compound	Poisson's ratio (measured)
RbI (Fm-3m, rock salt, from stiffness constants, along [100])	0.13
SiO2 (amorphous)	0.16
Cd (from measured elastic constants, load and transverse strain both in basal plane, in the basal plane)	0.1
Ni	0.32
Al2TiO5	0.2
KTaO3	0.27
C (amorphous, film, ta-C, tetrahedral amorphous carbon, 88% sp3, hydrogen-free)	0.12
HgI2 (tetragonal, Hill average from single-crystal constants, 293 K)	0.33
Cr3C2 (Pnma, Cr3C2 type)	0.28
SrCl2 (Fm-3m, fluorite, isotropic Hill average from single-crystal elastic constants, 300 K)	0.31
Al2O3 (trigonal)	0.23
Tb	0.26